According to lab measurements, V (sublimation enthalpy at 298 K, 298 K) has a cohesive energy of 123 kcal/mol. In the laboratory, LiI shows a cohesive energy of 128 kcal/mol. In the laboratory, Ru (enthalpy of atomization at 298 K, 298 K) shows a cohesive energy of 156 kcal/mol. According to lab measurements, Co (standard enthalpy of formation of gaseous atoms) has a cohesive energy of 102 kcal/mol. According to lab measurements, Si (enthalpy of atomization) has a cohesive energy of 109 kcal/mol. In the laboratory, W (body-centered cubic, heat of sublimation) shows a cohesive energy of 200 kcal/mol. In the laboratory, Ho (enthalpy of formation of monatomic gas at 0 K, 0 K) shows a cohesive energy of 72 kcal/mol. According to lab measurements, Li (sublimation enthalpy at 298 K, 298 K) has a cohesive energy of 38 kcal/mol.